## LiNbO3
Experimental results
piezoelectric coefficient e16: -2.5 C/m²